Measured properties

| composition | unit cell, experimental |
|---|---|
| Se (rhombohedral) | a = 11.36 Å, c = 4.42 Å |
| K2IrCl6 (Fm-3m) | a = 9.761 Å |
| Nd13Zn58 (P63mc, powder, Gd13Zn58 type) | a = 14.53 Å, c = 14.09 Å |
| SrF2 (Fm-3m, CaF2 type) | a = 5.79 Å |
| CoAs (B31) | a = 5.263 Å, b = 3.457 Å |
| UO3 (γ, tetragonal) | a = 6.89 Å, c = 19.94 Å |
| Al2(UO2)(PO4)2(OH)2(H2O)8 (furongite, triclinic, Hunan material) | a = 17.87 Å, b = 14.18 Å, c = 12.18 Å |
| Mn (fcc) | a = 3.86 Å |
| AgBO2 | a = 8.441 Å, b = 8.68 Å, c = 19.741 Å |
| Na2B4O7(H2O)10 (borax) | a = 11.84 Å, b = 10.63 Å |
| Ti6Co16Si7 (Fm-3m, Mg6Cu16Si7 type) | a = 11.201 Å |
| CsGeCl3 (perovskite) | a = 5.47 Å |
| PbTeO3 (P41, tetragonal) | a = 5.304 Å, c = 11.9 Å |
| NpSe3 (ZrSe3 type, true c possibly doubled) | c = 9.53 Å |
| Na4UO5 (I4/m) | a = 7.557 Å, c = 4.641 Å |
| Tl2Ba2Ca2Cu3O10 (Tl-2223, nominal formula, Tl:Ba:Ca:Cu = 0.216:0.27:0.324:0.405) | a = 3.856 Å, c = 35.76 Å |